Laboratory data

Measurements on Lu2W3O12 (average, 400 to 900 K) yield a linear thermal expansion coefficient of -6.8 10⁻⁶/K. Measurements on Al2O3 (R-3c, sapphire (α), 313 to 673 K) yield a linear thermal expansion coefficient of 7 10⁻⁶/K.